Measured properties

- NH2OH (orthorhombic): unit cell (lab-measured) a = 7.29 Å, b = 4.39 Å, c = 4.88 Å
- Ca5(PO4)3Cl (P63/m, apatite): unit cell (lab-measured) a = 9.63 Å, c = 6.76 Å
- Fe2B(PO4)3 (hexagonal): unit cell (lab-measured) a = 8.03 Å
- Sr (bcc, high-temperature phase, above 557 C): unit cell (lab-measured) a = 4.84 Å
- (NPBr2)3: unit cell (lab-measured) c = 6.63 Å
- Zr(HPO4)2(H2O) (α-ZrP, monoclinic layered): unit cell (lab-measured) a = 9.1 Å
- Er3Ru4Ge13 (Pm-3n, Pr3Rh4Sn13 type): unit cell (lab-measured) a = 8.94 Å
- Fe2O3 (R-3c, powder, haematite, commercial powder, 37 nm crystallites): unit cell (lab-measured) a = 5.03 Å, c = 13.72 Å
- Au0.25Cu0.6Ga0.15 (P63/mmc, powder, TiNi3 type, quenched from 235 C): unit cell (lab-measured) a = 5.38 Å, c = 8.79 Å
- MnPt3 (Pm-3m, Cu3Au type): unit cell (lab-measured) a = 3.89 Å
- Cu2HgGeS4 (high-temperature orthorhombic): unit cell (lab-measured) a = 7.68 Å
- Cr2P2O7 (basic-structure cell of incommensurately modulated phase, 298 K): unit cell (lab-measured) a = 7.02 Å, b = 8.41 Å, c = 4.63 Å
- BaTi5O11 (monoclinic): unit cell (lab-measured) a = 7.67 Å, b = 14.02 Å, c = 7.52 Å
- Mn2O3 (film, α, cubic, in annealed La-Mn oxide film with separate La2O3 phase): unit cell (lab-measured) a = 9.37 Å
- CdGeP2: unit cell (lab-measured) a = 5.74 Å
- Ca(NH2BH3)2(NH3)2 (orthorhombic): unit cell (lab-measured) a = 18.67 Å, b = 5.23 Å, c = 8.57 Å